Values from experiment

- CaAl2Si2O8 (298 K): standard entropy (experimental) 202 J/(mol K)
- PbCO3 (Pnma, cerussite, 298 K): standard entropy (experimental) 131 J/(mol K)
- MnTiO3 (R-3, pyrophanite, 298.15 K): standard entropy (experimental) 105 J/(mol K)
- B (298 K): standard entropy (experimental) 6 J/(mol K)